Reported measurements

formula, source, work function [eV]
"ZnO ((000-1) face, field-evaporated surface)", experimental, 4.85
Sn, experimental, 4.4
Ca, experimental, 2.96
EuO (Fm-3m), experimental, 1.8
U, experimental, 3.63
Rb, experimental, 2.1
Zr, experimental, 4.33
W (field emission cathode), experimental, 4.6
"HfO2 (activated, Richardson constant 3.81, 1300 to 1500 K)", experimental, 3.76
"W ((211) face, 300 K)", experimental, 4.71
"ScB2 (Richardson value, stabilized emission, A = 4.6 A/cm2/K2)", experimental, 2.8
"Mo (Im-3m, bcc)", experimental, 4.27